Values from experiment

compound, source, density [g/cm³]
CaVO(Si4O10)(H2O)4 (pentagonite), measured, 2.33